- Pt (heat of sublimation): cohesive energy (experimental) 6 eV per atom
- TiO2 (P42/mnm, rutile): cohesive energy (experimental) 6.6 eV per atom